Experimental results

[measured] TiC (polycrystal, neutron irradiated, 10^16 n/cm2): unit cell = a = 4.323 Å
[measured] LaB6 (296 K): unit cell = a = 4.157 Å
[measured] AlN (P63mc, wurtzite, 300 K): unit cell = a = 3.112 Å
[measured] PuTe (Fm-3m, NaCl type, 298 K): unit cell = a = 6.177 Å
[measured] Pa (Fm-3m, ccp, metastable at room temperature, 298 K): unit cell = a = 5.019 Å
[measured] SrGa2 (P6/mmm, AlB2 type): unit cell = a = 4.344 Å, c = 4.732 Å
[measured] Na0.75Fe0.75Ti1.25O4: unit cell = a = 9.255 Å, b = 2.97 Å, c = 11.342 Å
[measured] LiAlSi (F-43m, MgAgAs type): unit cell = a = 5.922 Å
[measured] UPt: unit cell = a = 3.72 Å, b = 10.77 Å, c = 4.41 Å
[measured] HgBa2Ca2Cu3O8 (P4/mmm, Hg-1223): unit cell = a = 3.86 Å, c = 15.7 Å
[measured] Cu3Al (β1, unstable phase, about 300 C): unit cell = a = 5.84 Å
[measured] ErFe3H2.7: unit cell = a = 5.267 Å, c = 26.16 Å
[measured] WS2 (molybdenite): unit cell = a = 3.154 Å, c = 12.362 Å
[measured] CsCN (Pm-3m, CsCl type): unit cell = a = 4.25 Å
[measured] Pb9(PO4)6 (P63/m, apatite): unit cell = a = 9.826 Å, c = 7.357 Å
[measured] Nd0.556Mg0.67Al10.33O17 (β''-Al2O3): unit cell = a = 5.628 Å, c = 33.259 Å
[measured] Rb6O (P63/m, 223 K): unit cell = a = 8.393 Å, c = 30.467 Å
[measured] Rh2Sn (Co2Si type (C37)): unit cell = a = 8.21 Å, b = 5.52 Å, c = 4.22 Å
[measured] Co0.75Zn0.25(OH)2 (P-3m1, C6 (CdI2 type)): unit cell = a = 3.16 Å, c = 4.67 Å
[measured] UOs2 (Fd-3m, MgCu2 type): unit cell = a = 7.498 Å
[measured] H2O (Fd-3m, ice Ic, 80 K): unit cell = a = 6.353 Å
[measured] KFeS2 (hexagonal): unit cell = a = 13.041 Å, c = 5.403 Å
[measured] LaLiGe2 (CaLiGe2 type): unit cell = a = 7.922 Å, b = 4.032 Å, c = 10.946 Å
[measured] Gd2CuO4 (tetragonal, oriented secondary phase in epitaxial RBa2Cu3O7 film): unit cell = c = 11.85 Å